{"formula": "Rh (electrodeposit)", "source": "experimental", "linear thermal expansion coefficient [10⁻⁶/K]": 8.5}
{"formula": "ZrB2", "source": "experimental", "linear thermal expansion coefficient [10⁻⁶/K]": 6.7}
{"formula": "Ti (polycrystal, 99.9% purity, 293 to 366 K)", "source": "experimental", "linear thermal expansion coefficient [10⁻⁶/K]": 8.41}
{"formula": "TiC (polycrystal, 298 to 1273 K)", "source": "experimental", "linear thermal expansion coefficient [10⁻⁶/K]": 7.8}
{"formula": "Ta (Im-3m, bcc, 298 K)", "source": "experimental", "linear thermal expansion coefficient [10⁻⁶/K]": 6.3}
{"formula": "LiSrAlF6 (Cr- or Ce-doped laser crystal, along c)", "source": "experimental", "linear thermal expansion coefficient [10⁻⁶/K]": -10}
{"formula": "SiC (P63mc, 6H, in the basal plane)", "source": "experimental", "linear thermal expansion coefficient [10⁻⁶/K]": 4.46}
{"formula": "Th (293 K)", "source": "experimental", "linear thermal expansion coefficient [10⁻⁶/K]": 11}
{"formula": "Ir (mean coefficient, 1773 K)", "source": "experimental", "linear thermal expansion coefficient [10⁻⁶/K]": 8.4}
{"formula": "Ti (373 K)", "source": "experimental", "linear thermal expansion coefficient [10⁻⁶/K]": 8.55}
{"formula": "Cu (oxygen-free, 99.95% Cu, 298 to 373 K)", "source": "experimental", "linear thermal expansion coefficient [10⁻⁶/K]": 16.8}
{"formula": "Na3.6Zr2Si2.6P0.4O12 (NaSICON, along c, 298 to 1273 K)", "source": "experimental", "linear thermal expansion coefficient [10⁻⁶/K]": 28.3}
{"formula": "Al (commercial purity, 293 to 373 K)", "source": "experimental", "linear thermal expansion coefficient [10⁻⁶/K]": 23.6}
{"formula": "CaCO3 (aragonite, along principal axis 2, 313 K)", "source": "experimental", "linear thermal expansion coefficient [10⁻⁶/K]": 17}
{"formula": "KCl (300 K)", "source": "experimental", "linear thermal expansion coefficient [10⁻⁶/K]": 37.6}
{"formula": "YBaCo4O7 (ceramic, mean, in air, oxygen content nonstoichiometric (delta), 750 to 1273 K)", "source": "experimental", "linear thermal expansion coefficient [10⁻⁶/K]": 7.61}
{"formula": "Be (hexagonal)", "source": "experimental", "linear thermal expansion coefficient [10⁻⁶/K]": 12}
{"formula": "Ti4AlN3 (average over a and c axes)", "source": "experimental", "linear thermal expansion coefficient [10⁻⁶/K]": 9.4}
{"formula": "Zr (polycrystal, random orientation, 293 K)", "source": "experimental", "linear thermal expansion coefficient [10⁻⁶/K]": 5.89}
{"formula": "Al2O3 (density 3.85 g/cm3, 298 K)", "source": "experimental", "linear thermal expansion coefficient [10⁻⁶/K]": 6}
{"formula": "BaZr0.8Y0.2O3 (ceramic, cubic perovskite, wet air, oxygen-deficient (3-delta), 373 to 1073 K)", "source": "experimental", "linear thermal expansion coefficient [10⁻⁶/K]": 9.7}
{"formula": "Al2O3 (along c)", "source": "experimental", "linear thermal expansion coefficient [10⁻⁶/K]": 7.9}
{"formula": "Ca3(SiO3OH)2(H2O)2 (afwillite, along normal to (8 0 -12))", "source": "experimental", "linear thermal expansion coefficient [10⁻⁶/K]": 8.2}
{"formula": "SnO2 (P42/mnm, rutile, in the basal plane)", "source": "experimental", "linear thermal expansion coefficient [10⁻⁶/K]": 4}